Experimental results

[lab-measured] KBr (298 K): elastic constant C44 = 5.08 GPa
[lab-measured] Ni (Fm-3m, fcc, 298 K): elastic constant C44 = 118.5 GPa
[lab-measured] K2.89Li1.55Nb5.11O15 (tetragonal): elastic constant C44 = 68 GPa
[lab-measured] Ti0.7834Nb0.1514Zr0.0257Sn0.0395 (Im-3m, β (bcc), composition converted from wt%): elastic constant C44 = 35.9 GPa
[lab-measured] SiO2 (β-SiO2 (hexagonal), 873 K): elastic constant C44 = 36 GPa
[lab-measured] CaWO4 (scheelite, 298 K): elastic constant C44 = 33.7 GPa
[lab-measured] Co (hexagonal, adiabatic, 298 K): elastic constant C44 = 75 GPa
[lab-measured] W (298 K): elastic constant C44 = 151 GPa
[lab-measured] Cu0.9583Si0.0417: elastic constant C44 = 74.8 GPa
[lab-measured] TlBr (cubic, 298 K): elastic constant C44 = 7.54 GPa
[lab-measured] CdS (hexagonal (6mm)): elastic constant C44 = 14.89 GPa
[lab-measured] Al (low-temperature measurement): elastic constant C44 = 31.62 GPa
[lab-measured] RbBr (fcc, adiabatic, 300 K): elastic constant C44 = 3.802 GPa
[lab-measured] KCl (Fm-3m, B1, adiabatic, 298 K): elastic constant C44 = 6.3 GPa
[lab-measured] GaP: elastic constant C44 = 75.8 GPa
[lab-measured] NaBrO3: elastic constant C44 = 15.2 GPa
[lab-measured] InSb (298 K): elastic constant C44 = 30.19 GPa
[lab-measured] MnO (350 K): elastic constant C44 = 78.1 GPa
[lab-measured] Pb (adiabatic, 0 K): elastic constant C44 = 19.4 GPa
[lab-measured] GaAs (F-43m, zincblende, 300 K): elastic constant C44 = 59.9 GPa
[lab-measured] Ge (Fd-3m, diamond structure): elastic constant C44 = 67.1 GPa
[lab-measured] Mg (hexagonal): elastic constant C44 = 16.8 GPa
[lab-measured] Pb0.9895Tl0.0105 (77 K): elastic constant C44 = 18.14 GPa
[lab-measured] Pb (4.2 K): elastic constant C44 = 19.42 GPa